## CaWO4 (I41/a, scheelite, for W-O)
Measured results
bond length: 1.788 Å

## ZrSiO4 (zircon, shorter of two Zr-O distances, for Zr-O)
Measured results
bond length: 2.15 Å

## K2NiP2 (Cmcm, shared edge, for P-P)
Measured results
bond length: 2.187 Å

## KMgF3 (perovskite, for K-Mg)
Measured results
bond length: 3.44 Å

## Ba6Ti17O40 (C2/c, average around Ti(9) site, for Ti-O)
Measured results
bond length: 1.995 Å

## La2(OH)4SO4 (C2/m, powder, shortest of several La-O distances, for La-O)
Measured results
bond length: 2.478 Å

## InP (for In-P, 300 K)
Measured results
bond length: 2.54 Å

## Y (Im-3m, β, bcc, for Y-Y, 1751 K)
Measured results
bond length: 3.55 Å

## In0.53Ga0.47As (F-43m, zinc-blende, for Ga-As, 300 K)
Measured results
bond length: 2.47 Å

## YCrB4 (Pbam, YCrB4 type, for Cr-B)
Measured results
bond length: 2.22 Å

## Hg (I4/mmm, β, phase formed by applying pressure, for Hg-Hg, 77 K)
Measured results
bond length: 2.825 Å

## BiI3 (six equal bonds, for Bi-I)
Measured results
bond length: 3.1 Å

## Ce3Co11B4 (P6/mmm, Ce3Co11B4 type, for Ce-Co)
Measured results
bond length: 2.85 Å

## BaFCl (for Ba-F)
Measured results
bond length: 2.649 Å

## SnO2 (for Sn-O)
Measured results
bond length: 2.06 Å

## YbP (Fm-3m, NaCl type (B1), for Yb-P)
Measured results
bond length: 2.772 Å

## S (α-S (orthorhombic S8), for S-S)
Measured results
bond length: 2.05 Å

## Ca2Mg5Si8O22(OH)2 (tremolite, mean, octahedral M1 site, for Mg-O)
Measured results
bond length: 2.075 Å

## NaY(SO4)2(H2O) (shortest Y-O distance, for Y-O)
Measured results
bond length: 2.367 Å

## Cs2Sn2O3 (shortest bond at three-coordinate Sn(II), for Sn-O)
Measured results
bond length: 2.02 Å

## GeI4 (intramolecular bond in molecular crystal, for Ge-I)
Measured results
bond length: 2.498 Å

## InP (four-coordinate structure, for In-P)
Measured results
bond length: 2.54 Å

## Cs2Mo6Te6 (P63/m, Tl2Mo6Se6 type, shortest of the cation-chalcogen distances, for Cs-Te)
Measured results
bond length: 3.795 Å

## K0.95Mg2.8Li0.2Si3.25Al0.75O10F2 (1M mica, mean of inner K-O bonds, for K-O)
Measured results
bond length: 2.995 Å